Task: give the experimental result for Fe (bcc).
Answer: elastic constant C44 117 GPa

Task: give the experimental result for Mg1.89Si0.97H0.33O4 (Fd-3m, hydrous ringwoodite (γ)).
Answer: elastic constant C44 117 GPa

Q: What elastic constant C44 has been measured for Fe (Im-3m, bcc, 873 K)?
A: 105.3 GPa.

Q: What elastic constant C44 has been measured for Al (fcc)?
A: 28.5 GPa.

Task: give the experimental result for Al (Fm-3m, A1, adiabatic, 298 K).
Answer: elastic constant C44 28.32 GPa

Q: What elastic constant C44 has been measured for AgBr (Fm-3m, NaCl type, adiabatic, 300 K)?
A: 7.24 GPa.

Task: give the experimental result for Zr0.85Y0.15O1.925 (cubic fluorite, 298 K).
Answer: elastic constant C44 56 GPa

Q: What elastic constant C44 has been measured for V3Si (Pm-3n, A15, 298 K)?
A: 80.99 GPa.

Task: give the experimental result for Al5SiO9.5 (mullite, 298 K).
Answer: elastic constant C44 111.7 GPa

Q: What elastic constant C44 has been measured for Ag (Fm-3m, fcc)?
A: 45.5 GPa.

Q: What elastic constant C44 has been measured for Pt?
A: 76 GPa.

Q: What elastic constant C44 has been measured for Sr(NO3)2 (293 K)?
A: 15.9 GPa.

Task: give the experimental result for ZnS (cubic).
Answer: elastic constant C44 46.2 GPa

Task: give the experimental result for NaCl (298 K).
Answer: elastic constant C44 12.87 GPa

Task: give the experimental result for ZnO.
Answer: elastic constant C44 42.5 GPa

Q: What elastic constant C44 has been measured for NaCl (293 K)?
A: 12.8 GPa.